Experimental results

formula	diffusion prefactor D0 (lab-measured) [cm²/s]
ZrO2 (oxygen pressure 0.4 atm, for O, 1073 to 1273 K)	0.0097
Ta (Im-3m, bcc, for H)	0.00055
Pu (δ (fcc), for Pu)	0.0517
Ni (Fm-3m, fcc, for Ni)	1.9
Ge (for Cu, 1023 to 1173 K)	0.00019
InP (film, out-diffusion from Fe-doped substrate into growing LPE layer, simple erfc fit, for Fe, 873 to 983 K)	680000
InAs (F-43m, zincblende, for Ag)	0.00073
Cu (for Bi, 1074 to 1349 K)	0.77
Cu (fcc, dilute limit, for D)	0.0073
Ge (bulk diffusion, for Te, 1023 to 1173 K)	5.6
CaWO4 (for Ca, 1393 to 1683 K)	0.004
Bi2Te3 (for Cd, in the basal plane)	0.0048